- I2 (bct iodine-III, to fcc iodine-IV): transition pressure (lab-measured) 55 GPa
- SrH2 (Pnma, cotunnite, to hexagonal Ni2In structure): transition pressure (lab-measured) 10 GPa